Laboratory data

formula	melting point (measured) [°C]
Ta5Si3 (approximate, congruent)	2500
K2S	948
Ti (lower-purity metal)	1680
Ba3Al2O6	1750
CeN	2575
Ni50Mn30Ga20 (solidus temperature)	1088
K (cubic)	63.25
W (approximate, rounded value)	3400
Ni57In22P21	736
GeSe (incongruent)	675
S (monoclinic)	115.2
Ga3As2S3Te3 (incongruent)	830
AsS (β-realgar)	307
CsBrO3 (melts with decomposition)	420
Zn (normal freezing point, very pure)	419.5
Cu (polycrystal, liquidus, fire-refined tough pitch copper, 99.88% Cu)	1085